Values from experiment

Researchers measured InAs (highest experimental value, Hall, 300 K) and found that its hole mobility is 260 cm²/(V s).

When CuInSe2 is measured, the hole mobility is 20 cm²/(V s).

Researchers measured Ru0.5Pd0.5Sb3 (1.8e+20 carriers per cm³, 298 K) and found that its hole mobility is 74 cm²/(V s).

When Cd0.995Ag0.005Cr2Se4 (Fd-3m, spinel, p-type, Ag-doped, Hall, 300 K) is measured, the hole mobility is 18 cm²/(V s).

Researchers measured PbTe (4e+18 carriers per cm³, p-type, Ag-doped, 3e17 cm-3 Ag, Hall, 77 K) and found that its hole mobility is 8000 cm²/(V s).

When GaP (film, maximum mobility, Hall, 298 K) is measured, the hole mobility is 135 cm²/(V s).

When Ba2BiTaO6 (film, double perovskite, highest reported, epitaxial film by PLD) is measured, the hole mobility is 30 cm²/(V s).

Researchers measured GaSb (3.9e+16 carriers per cm³, p-type, compensated with Te, 80 K) and found that its hole mobility is 93 cm²/(V s).

When InAs (F-43m, zincblende, low doping, about 1e15 cm-3, 298 K) is measured, the hole mobility is 450 cm²/(V s).

Researchers measured IrSb3 (skutterudite, approximate, 298 K) and found that its hole mobility is 1200 cm²/(V s).

When Ga2O3 (C2/m, film, 1.6e+16 carriers per cm³, β, p-type, N-doped, Hall) is measured, the hole mobility is 23.6 cm²/(V s).

When GaAs (F-43m, zincblende, carrier density below 1e15 cm-3, 300 K) is measured, the hole mobility is 400 cm²/(V s).

When SiC (P63mc, 1.3e+19 carriers per cm³, 6H, p-type, Al-doped, Hall) is measured, the hole mobility is 43 cm²/(V s).

When InSb is measured, the hole mobility is 1500 cm²/(V s).

Researchers measured GaSb (film, 6e+16 carriers per cm³, p-type, 1.0 um epilayer on GaAs, Hall) and found that its hole mobility is 750 cm²/(V s).

Researchers measured Ga0.40In0.60P0.15As0.85 (F-43m, zincblende, acceptor concentration 1e17 cm-3, 300 K) and found that its hole mobility is 150 cm²/(V s).

Researchers measured GaSe (298 K) and found that its hole mobility is 20 cm²/(V s).

Researchers measured GaAs (low field, approximate, 298 K) and found that its hole mobility is 320 cm²/(V s).

Researchers measured CuYO2 (2.6e+18 carriers per cm³, delafossite, small-polaron hopping, carrier density from thermopower model, log pO2 about -3.9, 1013 K) and found that its hole mobility is 0.04 cm²/(V s).

Researchers measured Ga0.473In0.527As (film, 4.4e+15 carriers per cm³, Zn-doped, p-type, epitaxial on InP, Hall, 300 K) and found that its hole mobility is 169 cm²/(V s).

When Si (5.6e+15 carriers per cm³, minority carriers, n-type Czochralski, dopant-compensated; carrier density is of electrons) is measured, the hole mobility is 201 cm²/(V s).

When Bi2Se3 is measured, the hole mobility is 40 cm²/(V s).

When ZnO (film, 2.2e+17 carriers per cm³, Al-N co-doped p-type, RF magnetron sputtering) is measured, the hole mobility is 0.43 cm²/(V s).

Researchers measured CuGaSe2 (3.5e+18 carriers per cm³, grown by iodine transport, Hall) and found that its hole mobility is 60.3 cm²/(V s).